Measured properties

In the laboratory, ZnSe (F-43m, zincblende, for Zn-Se, 300 K) shows a bond length of 2.5 Å.
According to lab measurements, Fe4Al13 (shortest of several distances, for Fe-Al) has a bond length of 2.3 Å.
According to lab measurements, MnO(OH) (manganite, shortest of several Mn-O distances, for Mn-O) has a bond length of 1.9 Å.
In the laboratory, Tl2Mo6Te6 (hexagonal chain compound, mean of two in-plane distances, spread 0.05 A, for Mo-Te) shows a bond length of 2.8 Å.
In the laboratory, K2SrNi(NO2)6 (for Ni-N) shows a bond length of 2.1 Å.
In the laboratory, NaK3Mo(CN)7(H2O)2 (average of Mo-C distances, for Mo-C) shows a bond length of 2.2 Å.
According to lab measurements, SnS2 (CdI2 type, for Sn-S) has a bond length of 2.5 Å.
According to lab measurements, Bi3Mn4O12(NO3) (P3, powder, Mn(2)-O(1), for Mn-O) has a bond length of 1.8 Å.
In the laboratory, Sb3O6(OH) (cubic, Sb(V)-O distance, for Sb-O) shows a bond length of 2 Å.
According to lab measurements, NiF2 (P42/mnm, rutile, longer of two distances in octahedron, for Ni-F) has a bond length of 2 Å.
According to lab measurements, MgNH4PO4(H2O)6 (Pmn21, struvite, P-O(2), for P-O) has a bond length of 1.5 Å.
According to lab measurements, RbH3(SeO3)2 (P212121, I, O(1)-H(1) covalent bond, for O-H, 298 K) has a bond length of 1 Å.
According to lab measurements, K2PtH6 (for Pt-H) has a bond length of 1.6 Å.
In the laboratory, La1.9Bi0.1Cu0.5Mn1.5O6 (Pnma, powder, orthorhombic perovskite, Mn(Cu)-O1, mixed Mn/Cu site, for Mn-O, 298 K) shows a bond length of 2 Å.
In the laboratory, CsCo(SO4)2(H2O)12 (alum, for Co-O) shows a bond length of 1.9 Å.
In the laboratory, Ti50Ni25Cu25 (austenite, Ni K-edge fit, for Ni-Ti, 343 K) shows a bond length of 2.6 Å.